Measured properties

By experiment, one obtains for ZnSe (type II, with BeTe) a size of the valence band offset of 0.8 eV.

Measurements on InP ((110) face, amorphous Ge overlayer, with Ge) yield a size of the valence band offset of 0.64 eV.

Measurements on ZnS ((111) face, with Si) yield a size of the valence band offset of 0.7 eV.

Measurements on In0.53Ga0.47As (film, with TiO2, In0.53Ga0.47As's edge is higher) yield a size of the valence band offset of 2.5 eV.

Measurements on HfO2 (film, (100) face, ALD film on S-passivated n-GaAs, with GaAs, GaAs's edge is higher) yield a size of the valence band offset of 2.39 eV.

Measurements on CdS (film, wurtzite, textured CdS(0001) film on WSe2(0001), with WSe2, WSe2's edge is higher) yield a size of the valence band offset of 0.6 eV.

Measurements on Si0.62N0.38 (amorphous, film, both layers hydrogenated amorphous, with Si, Si0.62N0.38's edge is higher) yield a size of the valence band offset of 0.15 eV.

Measurements on GaAs (with In0.5Ga0.5P) yield a size of the valence band offset of 0.24 eV.

Measurements on ZrO2 (film, with Ge, Ge's edge is higher) yield a size of the valence band offset of 3.36 eV.

Measurements on AlSb (with InAs, AlSb's edge is higher) yield a size of the valence band offset of 0.18 eV.

Measurements on SiO2 (amorphous, film, PEALD SiO2 deposited at 300 °C, with Ga2O3, Ga2O3's edge is higher) yield a size of the valence band offset of 0.43 eV.

Measurements on ZnTe (with Si) yield a size of the valence band offset of 0.85 eV.

Measurements on In0.53Ga0.47As ((100) face, average value, with InP) yield a size of the valence band offset of 0.34 eV.

Measurements on SiC ((0001) face, with AlN) yield a size of the valence band offset of 1.4 eV.

Measurements on GaAs (GaAs grown on AlAs, with AlAs) yield a size of the valence band offset of 0.5 eV.

Measurements on GaAs (with InAs, InAs's edge is higher) yield a size of the valence band offset of 0.17 eV.